Measured properties

Researchers measured Sc5Rh4Si10 (P4/mbm, Sc5Co4Si10 type) and found that its unit cell is c = 4.039 Å.
When SiC (P63mc, 6H) is measured, the unit cell is a = 3.078 Å, c = 15.102 Å.